Values from experiment

## KN3 (F5_2)
Experimental results
unit cell: a = 6.1 Å, c = 7.07 Å

## Ca6Y4Si2P4O26 (P63/m, apatite)
Experimental results
unit cell: a = 9.36 Å, c = 6.84 Å

## FeCr2O4 (Fd-3m, chromite)
Experimental results
unit cell: a = 8.361 Å

## CdTe (zincblende, 298 K)
Experimental results
unit cell: a = 6.482 Å

## Sb2O5(H2O)3.67 (powder, crystalline antimonic acid (cubic), dried at room temperature)
Experimental results
unit cell: a = 10.337 Å

## (NH4)4Mo8O26(H2O)4 (triclinic)
Experimental results
unit cell: b = 10.603 Å

## CoNiVO4 (Fd-3m, spinel)
Experimental results
unit cell: a = 8.361 Å

## NaMgF3 (GdFeO3 type)
Experimental results
unit cell: a = 5.363 Å, b = 5.503 Å, c = 7.676 Å

## C19DyCl3 (stage 2 graphite intercalation compound, c-axis identity period (layer repeat))
Experimental results
unit cell: c = 12.9 Å

## PrInAu (P-62m, powder, Fe2P type)
Experimental results
unit cell: c = 4.211 Å

## Na2Sr2Al2(PO4)F9 (bøggildite, monoclinic)
Experimental results
unit cell: b = 10.464 Å

## BiTe (Fm-3m, halite, 298 K)
Experimental results
unit cell: a = 6.47 Å

## CoMnSb (Fd-3m)
Experimental results
unit cell: a = 11.746 Å

## NH4HSO4 (monoclinic, centrosymmetric P2_1/c, pseudo-orthorhombic cell B2_1/a, Z = 16, 298 K)
Experimental results
unit cell: a = 24.9 Å

## SrC2O4(H2O)2 (I4/m, powder, weddellite)
Experimental results
unit cell: a = 12.825 Å, c = 7.538 Å

## ZrC0.8 (298 K)
Experimental results
unit cell: a = 4.689 Å